- In (face-centred tetragonal): Poisson's ratio (measured) 0.45
- SrF2 (Hill average of single-crystal elastic constants, 300 K): Poisson's ratio (measured) 0.287
- RbCl (Fm-3m, rock salt, from stiffness constants, along [100]): Poisson's ratio (measured) 0.14
- Ca (Fm-3m, fcc (A1), 348 K): Poisson's ratio (measured) 0.305